Reported measurements

| compound | shear modulus [GPa], experimental |
|---|---|
| NaBr (Fm-3m, polycrystal, NaCl structure, Voigt-Reuss-Hill average of single-crystal constants, 298 K) | 11.58 |
| KAlSi3O8 (microcline, isotropic aggregate value, 298 K) | 28.1 |
| BaUO3 (cubic perovskite) | 46 |
| Mg2SiO4 (forsterite (olivine)) | 81.6 |